Reported measurements

In the laboratory, YBa2Cu3O7 (p-type) shows a superconducting temperature of 92 K.
In the laboratory, Nb3Sn (polycrystal, onset, filaments in multifilamentary wire, reacted 800 C 24 h) shows a superconducting temperature of 17.8 K.
In the laboratory, InNb3 (Pm-3n, A15, synthesised at high pressure and temperature) shows a superconducting temperature of 9.2 K.
According to lab measurements, Bi2CaSr2Cu2O8 (approximate value) has a superconducting temperature of 90 K.
In the laboratory, La (α, approximate value) shows a superconducting temperature of 5 K.
In the laboratory, Tl1.7Ba2Ca1.06Cu2.32O8 (I4/mmm, tetragonal Tl-2212) shows a superconducting temperature of 108 K.
According to lab measurements, CuBa2Ca2Cu3O8 (Cu-1223, oxygen excess of unstated delta) has a superconducting temperature of 117 K.
According to lab measurements, Pd3P has a superconducting temperature of 0.75 K.
In the laboratory, HgBa2Ca2Cu3O8 (Hg 1223) shows a superconducting temperature of 135 K.
In the laboratory, V3Au (Pm-3n, Cr3Si type, degree of order 0.99) shows a superconducting temperature of 1.78 K.
According to lab measurements, Bi2K has a superconducting temperature of 3.58 K.
According to lab measurements, Pd3Te (cI2 (W type)) has a superconducting temperature of 0.76 K.
In the laboratory, ErRh4B4 (upper transition; superconductivity lost again at 0.75 K) shows a superconducting temperature of 8.7 K.
According to lab measurements, Hg0.8Mn0.2Ba2CuO4.2 (1201, midpoint, as synthesised) has a superconducting temperature of 90 K.
In the laboratory, Tl2Ba2Ca2Cu3O10 (tetragonal, approximate value) shows a superconducting temperature of 125 K.
In the laboratory, YBa2Cu3O6.54 (onset) shows a superconducting temperature of 52 K.
In the laboratory, Ti0.70V0.30 shows a superconducting temperature of 6.14 K.
According to lab measurements, TlBa2Ca4Cu5O13 (P4/mmm, 1245, simple tetragonal) has a superconducting temperature of 117 K.
In the laboratory, Nb77Sn13.8Al6.9Ge2.3 (Pm-3n, Cr3Si type) shows a superconducting temperature of 13.3 K.
In the laboratory, Mo3Ge (Pm-3n, A15) shows a superconducting temperature of 1.8 K.
In the laboratory, Nb0.25Zr0.75 shows a superconducting temperature of 8.3 K.
According to lab measurements, Zn (P63/mmc, hcp) has a superconducting temperature of 0.91 K.
In the laboratory, W48Ru32P20 (amorphous, liquid-quenched metallic glass) shows a superconducting temperature of 4.3 K.
According to lab measurements, Bi1.6Pb0.4Sr1.6Ca2Cu2.8O9.2 (Fmmm, polycrystal, 2223, nominal starting composition, maximum of specific heat anomaly) has a superconducting temperature of 106.9 K.